By experiment, one obtains for WO3 (298 K) a formation enthalpy of -847.9 kJ/mol.
By experiment, one obtains for ZnS (298 K) a formation enthalpy of -205 kJ/mol.
Measurements on CrN (fcc, 298 K) yield a formation enthalpy of -123.5 kJ/mol.
By experiment, one obtains for Al2SiO5 (298 K) a formation enthalpy of -2590.3 kJ/mol.
By experiment, one obtains for Ag2S (α, 298 K) a formation enthalpy of -31.8 kJ/mol.
Measurements on MnS2 (298 K) yield a formation enthalpy of -224 kJ/mol.
Measurements on CdSO4 (298 K) yield a formation enthalpy of -933.5 kJ/mol.
By experiment, one obtains for Ce2O3 (trigonal) a formation enthalpy of -1801 kJ/mol.